RhSi₃Th is a metal, with no band gap.

ThP has a band gap of 0 eV. It is a metal.